Reported measurements

compound & method & saturation moment per atom [μB] \\
\hline
CrO2 (extrapolated to 0 K, 0 K) & experiment & 0.62 \\
Co (from saturation magnetisation) & experiment & 1.7 \\
Mn3.535Cr0.465N0.88375 (powder, perovskite type) & experiment & 0.15 \\
CrO2 (P42/mnm, rutile) & experiment & 0.67 \\
La0.8Sr0.2Mn0.9Nb0.1O3 & experiment & 0.46 \\
TbCo4B & experiment & 0.86 \\
Gd2Co10Mn4B (in 150 kOe field, 4.2 K) & experiment & 0.17 \\
GdNi4B & experiment & 1.2 \\
Co2FeSi & experiment & 1.5 \\
Mn0.5Cr0.5O2 (Pnnm, orthorhombically distorted rutile, CaCl2 type) & experiment & 0.11 \\
U3As4 (I-43d, Th3P4 type) & experiment & 0.73 \\
Fe80B20 (amorphous, melt-quenched ribbon, moment per Fe atom, 4.2 K) & experiment & 1.6 \\
ZnNiMnO4 (spinel) & experiment & 0.12 \\
YCo3AlB (at 9 T, 4.2 K) & experiment & 0.18 \\
Fe (cubic, 4.2 K) & experiment & 2.2 \\
NpAl2 (Fd-3m) & experiment & 0.5 \\
Cr0.2Ni0.7Fe2.1O4 (from saturation magnetisation at 10 K, 10 K) & experiment & 0.33 \\
Ti2FeRu4RhB2 & experiment & 0.06 \\
Fe80B20 (amorphous) & experiment & 1.7 \\
Sn0.95Fe0.05O2 (P42/mnm, ceramic, rutile, room temperature, printed per Fe, 298 K) & experiment & 0.016 \\
Na2NiFeF7 (weberite, 4.2 K) & experiment & 0.14 \\
Mn4N & experiment & 0.19 \\
Cu2MnIn (Fm-3m, L2_1 (Heusler), per Mn atom, from saturation magnetisation at 0 K) & experiment & 1 \\
UAsTe (I4/mmm, UGeTe type, along c) & experiment & 0.43 \\